## BaF2 (at 315 nm)
Measured results
refractive index: 1.5

## Mn7(SiO4)3(OH)2 (at 589 nm, leucophoenicite, monoclinic)
Measured results
refractive index: 1.771

## Al2SiO4F2 (at 589 nm, topaz, greatest principal value)
Measured results
refractive index: 1.617

## Al2O3 (film, at 820 nm)
Measured results
refractive index: 1.683

## Y4Al3Si5O18(OH)5 (at 589 nm, vyuntspakhkite, single value for biaxial mineral)
Measured results
refractive index: 1.692

## LiGaO2 (at 500 nm, middle principal value)
Measured results
refractive index: 1.7768

## BaClF (at 589 nm, tetragonal)
Measured results
refractive index: 1.64

## Ca10(SiO4)3(SO4)3(OH)2 (P21/m, at 589 nm, hydroxylellestadite, natural mineral, slightly off ideal composition, in the basal plane)
Measured results
refractive index: 1.654

## Ca (at 563.18 nm)
Measured results
refractive index: 0.6

## Ca2Mg5Si8O22(OH)2 (at 589 nm, tremolite, greatest principal value)
Measured results
refractive index: 1.627

## Ge (infrared, beyond absorption edge at 1.8 um)
Measured results
refractive index: 4

## FeCr2O4 (at 589 nm, chromite, cubic)
Measured results
refractive index: 2.16

## CaB6O10(H2O)4 (at 589 nm, nobleite, middle principal value)
Measured results
refractive index: 1.52

## PbCuNd(CO3)3(OH)(H2O)1.5 (Pnma, at 589 nm, schuilingite-(Nd), least principal value)
Measured results
refractive index: 1.73

## Cu(UO2)2(PO4)2(H2O)12 (at 589 nm, least principal value)
Measured results
refractive index: 1.582

## MgHPO4(H2O)3 (Pbca, at 589 nm, newberyite, least principal value)
Measured results
refractive index: 1.514